Measurements on LuZn3 (powder, YZn3 type) yield a unit cell of a = 6.65 Å, b = 4.3 Å, c = 9.97 Å. Measurements on Mg2NiH4 (cubic, antifluorite-type metal lattice, high-temperature phase, 220-240 C) yield a unit cell of a = 6.49 Å. Measurements on ScCoAl (P63/mmc, MgZn2 type) yield a unit cell of a = 5.1 Å, c = 8.2 Å. By experiment, one obtains for Cr0.2Mn0.2Fe0.4Ni0.2 (polycrystal, fcc) a unit cell of a = 3.62 Å. Measurements on Cu2Te (synthetic, hexagonal cell) yield a unit cell of a = 4.24 Å, c = 7.27 Å. Measurements on SnMo6S8 (R-3, rhombohedral, hexagonal axes) yield a unit cell of a = 9.19 Å, c = 11.34 Å. Measurements on KO2 (tI6) yield a unit cell of a = 5.7 Å. Measurements on La (high-temperature phase above 887 °C) yield a unit cell of a = 4.26 Å. Measurements on BaB2Si2O8 (powder, maleevite, 298 K) yield a unit cell of a = 8.21 Å, b = 8.19 Å, c = 9.05 Å. Measurements on BiOCl (P4/nmm, PbFCl type, 299 K) yield a unit cell of a = 3.89 Å, c = 7.37 Å. Measurements on Yb2Ni3B6 (298 K) yield a unit cell of a = 7.63 Å. By experiment, one obtains for Sn2F3BF4 a unit cell of a = 5.39 Å, b = 8.98 Å, c = 14.89 Å. Measurements on Cr3C2 (Cr3C2 type, orthorhombic) yield a unit cell of a = 2.82 Å, b = 5.52 Å, c = 11.46 Å. By experiment, one obtains for Fe2Zr (Fd-3m, C15, 298 K) a unit cell of a = 7.07 Å. Measurements on Ba5MnV2F18 (tetragonal) yield a unit cell of a = 20.58 Å, c = 15.39 Å. Measurements on NiAsS (P213, gersdorffite) yield a unit cell of a = 5.69 Å.